Experiment gives Ca2P2O7 (beta, 298 K) a formation enthalpy of -3338.8 kJ/mol.
Experiments find that UO2(NO3)2(H2O)3 (298.15 K) has a formation enthalpy of -2282.3 kJ/mol.
Experiments find that (UO2)2As2O7 (298 K) has a formation enthalpy of -3426 kJ/mol.
Experiment gives Mn2O3 (Ia-3, bixbyite, 298 K) a formation enthalpy of -959 kJ/mol.
Experiments find that MgSiO3 (clinoenstatite, 298.15 K) has a formation enthalpy of -1545 kJ/mol.
Experiments find that CaC2 (298 K) has a formation enthalpy of -62.76 kJ/mol.
Experiment gives NaCN (III) a formation enthalpy of -89.8 kJ/mol.
Experiments find that ThCl4 (orthorhombic) has a formation enthalpy of -1194 kJ/mol.